Laboratory data

formula	resistivity (lab-measured) [μΩ cm]
Au0.8Pt0.2 (293 K)	25
Pt0.677Rh0.241Ru0.082 (alloy wire, composition converted from percent taken as weight, 293 K)	31
TaC (298 K)	22
Cs (printed as conductivity, 273 K)	17.9
Eu (electrical conductivity, 298 K)	90.9
Fe (conductivity, dc, 298 K)	9.71
NbB (orthorhombic, 298 K)	64.5
Ag3Al (printed as conductivity, 298 K)	36.4
Zn (293 K)	6.23
CrO2 (P42/mnm, rutile)	200
Ta (Im-3m, bcc, 3200 K)	113.9
Cr (conductivity, between 0 and 25 C)	13
Mo (1773 K)	43
W2B5 (293 K)	43
Fe (industrial electrolytic iron, 293 K)	10.5
Ir (298 K)	5.26
Pb	20.64
Cu0.626Pd0.374 (polycrystal, 400 K)	28.64
W0.75Re0.25 (25 wt% Re, 1773 K)	68.5
NbSi2 (P6222, CrSi2 type, in the basal plane, 298 K)	39.2
Pt (fcc)	10.58
Cu65Ti35 (amorphous, metallic glass)	182
Tb (ideal, residual resistivity subtracted, 295 K)	111
Ta0.881Al0.119 (film, sputtered thin film)	240